When MoF6 (powder, cubic, high-temperature form) is measured, the unit cell is a = 6.23 Å. When SmGaO3 (orthorhombic perovskite-like) is measured, the unit cell is a = 5.37 Å, b = 5.52 Å, c = 7.65 Å. Researchers measured MgSO4 and found that its unit cell is a = 6.51 Å, b = 7.89 Å, c = 5.18 Å. When Ba (Im-3m, bcc, 298 K) is measured, the unit cell is a = 5.04 Å. Researchers measured Po (cubic) and found that its unit cell is a = 3.37 Å. When Ni (Fm-3m, fcc) is measured, the unit cell is a = 3.53 Å. Researchers measured NiP2 (monoclinic, NiP2 type, annealed at 700 C, with Ni5P4) and found that its unit cell is b = 5.61 Å. Researchers measured CeMg2 (Fd-3m, MgCu2 type) and found that its unit cell is a = 8.71 Å. When KCl (Fm-3m, NaCl type) is measured, the unit cell is a = 6.23 Å. Researchers measured BaGa4Se7 (monoclinic) and found that its unit cell is a = 7.63 Å, b = 6.51 Å, c = 14.7 Å. When H0.10WO3 (tetragonal) is measured, the unit cell is a = 5.21 Å, c = 3.87 Å. Researchers measured NbP2S8 (P-4n2) and found that its unit cell is a = 12.05 Å, c = 7.21 Å. When PbTe5O11 (monoclinic) is measured, the unit cell is a = 18.96 Å, b = 4.41 Å, c = 25.8 Å. When Ga2Th3 (P4/mbm, Si2U3 type) is measured, the unit cell is a = 8.01 Å, c = 4.22 Å. Researchers measured TmNi2B2C (I4/mmm, powder, 11B-enriched, 5 K) and found that its unit cell is a = 3.49 Å, c = 10.63 Å. Researchers measured AuCu3 (cP4) and found that its unit cell is a = 3.75 Å.